NbBr₅ possesses an energy gap of 2.0 eV.

For Nb₃Pb, the energy gap is zero.